Experimental results

composition & method & density [g/cm³] \\
\hline
CaTiSiO5 (titanite, natural gem, Madagascar) & experiment & 3.52 \\
Ga3PO7 (trigonal, calculated from X-ray cell) & experiment & 4.843 \\
MoSi2 & experiment & 6.28 \\
ReSi2 & experiment & 10.71 \\
SiC (moissanite, hexagonal) & experiment & 3.2 \\
PuO2 (theoretical density, Pu-238, 773 K) & experiment & 11.3 \\
Cr2O3 & experiment & 5.23 \\
TlSe (I4/mcm, tetragonal) & experiment & 8.15 \\
B2S5 (tetragonal) & experiment & 1.85 \\
NH4HCO3 (Pccn, teschemacherite, calculated from X-ray cell) & experiment & 1.545 \\
CaB2O4(H2O)2 (P21/c, uralborite) & experiment & 2.6 \\
Nd (P63/mmc, double hcp, 298 K) & experiment & 7 \\